Experimental results

I2(SO3F)2 (P212121, for I-I) by measurement -> bond length 2.676 Å